Measured properties

composition & method & band gap [eV] \\
\hline
CuSbS2 (film) & experiment & 1.55 \\
NaCl (approximate) & experiment & 8.5 \\
KGd(WO4)2 (C2/c) & experiment & 4.3 \\
ZrO2 (yttria-stabilised) & experiment & 5.8 \\
InSb (zincblende, 300 K) & experiment & 0.17 \\
CeO2 & experiment & 2.94 \\
Mg2SiO4 (forsterite) & experiment & 7.8 \\
Mg0.86Zn0.14O (film, epitaxial film grown at 750 C) & experiment & 6.0 \\
Bi2W2O9 & experiment & 3.0 \\
GaAs (direct, at zone centre, 0 K) & experiment & 1.51 \\
TiO2 (brookite) & experiment & 3.12 \\
BaTiO3 & experiment & 3.0 \\
Cs3Sb (approximate value) & experiment & 1.4 \\
CdS (P63mc, wurtzite, 300 K) & experiment & 2.48 \\
Cu2FeSnS4 (powder, flower-like particles, microwave synthesis) & experiment & 1.52 \\
SnO2 (P42/mnm, rutile, direct, dipole-forbidden, exciton series limit, exciton absorption series, 1.3 K) & experiment & 3.6 \\